Laboratory data

- LiC12 (P6/mmm, second-stage graphite intercalate): unit cell (experimental) c = 7.065 Å
- C2N2(NH) (defect-wurtzite (dwur), Si2N2O type): unit cell (experimental) a = 7.546 Å, b = 4.434 Å, c = 4.029 Å
- Ni2PSn (T5, Ni2PSn type): unit cell (experimental) c = 5.087 Å
- Na2GeS2(OH)2(H2O)5 (orthorhombic): unit cell (experimental) a = 10.752 Å, b = 13.787 Å, c = 14.15 Å
- AlPO4 (berlinite, 298 K): unit cell (experimental) a = 4.942 Å
- K4P4O12Te(OH)6(H2O)2: unit cell (experimental) a = 9.731 Å, b = 11.43 Å, c = 17.16 Å
- U3O8 (orthorhombic): unit cell (experimental) a = 6.703 Å
- NdPO4 (monoclinic): unit cell (experimental) a = 6.722 Å, b = 6.933 Å, c = 6.39 Å